By experiment, one obtains for Ni (polycrystal, unmagnetised, soft, approximate, 293 K) a Young's modulus of 199.5 GPa. Measurements on Si (whisker) yield a Young's modulus of 165 GPa. Measurements on Ca0.425La1.15S2.15 (ceramic) yield a Young's modulus of 96 GPa. Measurements on Al2O3 (sapphire, synthetic) yield a Young's modulus of 370 GPa. By experiment, one obtains for Si3N4 (amorphous, film, AFM cantilever material, literature value, ±20 GPa) a Young's modulus of 180 GPa. Measurements on Cu (polycrystal, annealed wire, along wire axis, mixed [111] and [100] texture) yield a Young's modulus of 92.39 GPa. Measurements on TiC yield a Young's modulus of 411.88 GPa. Measurements on SiC (ceramic, hot pressed, grade SiC-HPN) yield a Young's modulus of 443 GPa.